Table 5. Band gap of some solids
Material	$E_g$ (eV)
Pb5Sb8S17	1.5
RuSb2	0.3